Reported measurements

Cu (fit to heat capacity over wide temperature range, calorimetric) by measurement -> Debye temperature 309 K
Ni (effective bulk value, high-energy LEED limit, diffraction) by measurement -> Debye temperature 390 K
ZrZn2 (amorphous, as-sputtered, sample 49, calorimetric) by measurement -> Debye temperature 180 K
RbI by measurement -> Debye temperature 109 K
Ar (solid, Debye fit where heat capacity is half the Dulong-Petit value, calorimetric) by measurement -> Debye temperature 85 K
Au (from 77-keV recoil-free fraction of 197Au, 4.2 to 80 K) by measurement -> Debye temperature 171 K
La0.85Sr0.15MnO3 (calorimetric) by measurement -> Debye temperature 386 K
In by measurement -> Debye temperature 109 K
Ag (isotropic continuum average, elastic) by measurement -> Debye temperature 220 K
Y (effective value at T near half the Debye temperature, calorimetric) by measurement -> Debye temperature 230 K
Th (α, fcc) by measurement -> Debye temperature 168 K
La (from liquid-helium-range heat capacity, calorimetric) by measurement -> Debye temperature 142 K
MgO (low-temperature limit, calorimetric) by measurement -> Debye temperature 946 K
CuZn (Pm-3m, β' (CsCl type), Debye model fit to second-order Doppler shift) by measurement -> Debye temperature 252 K
Mo (from specific heat between half and 1.5 times theta, calorimetric) by measurement -> Debye temperature 360 K
Tl (Debye fit near T/theta = 0.3, calorimetric) by measurement -> Debye temperature 78 K